## KAlSi3O8 (sanidine)
Experimental results
unit cell: a = 8.564 Å, b = 13.03 Å, c = 7.175 Å

## LiGd(PO3)4 (powder, monoclinic, I2/a setting, 300 K)
Experimental results
unit cell: a = 9.635 Å, b = 7.035 Å, c = 13.191 Å

## Hg3O2(SO4) (P3121, schuetteite)
Experimental results
unit cell: a = 7.044 Å, c = 10 Å

## ZrNiSi (Co2Si type)
Experimental results
unit cell: a = 6.47 Å, b = 3.815 Å, c = 7.263 Å

## MoC0.0016 (Im-3m, bcc (A2))
Experimental results
unit cell: a = 3.148 Å

## Sc2TiRh5B2 (P4/mbm, 298 K)
Experimental results
unit cell: a = 9.297 Å, c = 3.089 Å

## EuHo2S4 (CaFe2O4 type)
Experimental results
unit cell: b = 14.217 Å

## CuPd(CN)6 (tetragonal)
Experimental results
unit cell: a = 10.23 Å, c = 11.02 Å

## TiSb2 (I4/mcm, Al2Cu type (C16))
Experimental results
unit cell: c = 5.809 Å

## BaI2 (PbCl2 type)
Experimental results
unit cell: b = 8.862 Å, c = 5.268 Å

## CaLa0.5Ta0.5O3 (monoclinic perovskite)
Experimental results
unit cell: a = 4.07 Å, b = 4.07 Å, c = 4.07 Å

## SmMnO3 (orthorhombic)
Experimental results
unit cell: b = 5.843 Å

## CdCr2S4 (Fd-3m, spinel)
Experimental results
unit cell: a = 10.19 Å

## LiOH (tetragonal)
Experimental results
unit cell: a = 3.557 Å, c = 4.349 Å

## SnS2 (grown by chlorine vapor transport, 730-680 C)
Experimental results
unit cell: a = 3.649 Å, c = 5.902 Å

## ScCo3B2 (P6/mmm, 298 K)
Experimental results
unit cell: a = 4.864 Å

## PdP2 (PdP2 type, 298 K)
Experimental results
unit cell: b = 5.857 Å

## Mn (β-Mn (A13))
Experimental results
unit cell: a = 6.315 Å

## Al5C3Si3N5 (P63mc, 2H, AlN-SiC solid solution, 62.5 mol% AlN)
Experimental results
unit cell: c = 5.005 Å

## InS (β, orthorhombic)
Experimental results
unit cell: a = 3.944 Å, b = 4.447 Å, c = 10.648 Å

## Cu2P2O7 (α)
Experimental results
unit cell: a = 6.895 Å, b = 8.113 Å, c = 9.164 Å

## CaIrO3 (post-perovskite, 298 K)
Experimental results
unit cell: a = 3.147 Å, b = 9.866 Å, c = 7.302 Å

## Pu (Im-3m, ε, bcc, phase stable above 483 C)
Experimental results
unit cell: a = 3.634 Å

## Al2Si4O10(OH)2 (pyrophyllite)
Experimental results
unit cell: a = 5.15 Å, b = 8.92 Å, c = 18.59 Å